Measured properties

composition	linear thermal expansion coefficient (measured) [10⁻⁶/K]
Gd (averaged over directions, 600 K)	8.3
S (rhombic, 273 to 373 K)	64.13
Al4.78Si1.22O9.61 (mullite, along a, 573 to 1173 K)	4.1
Ni2Si (298 K)	16.5
Ce0.8Sm0.2O1.9	12.2
Fe (austenite, austenite in carbon steel)	23
Pd (Fm-3m, fcc, 298 to 773 K)	12.82
La0.9Sr0.1Cr0.95Mg0.05O3 (ceramic, in air, oxygen content nominal, 1273 K)	9.8
La2S3	10.4
ZnS (200 K)	5.1
Al2O3 (ceramic, alumina)	6.5
Zr2O(PO4)2 (ceramic, β, along c)	5.64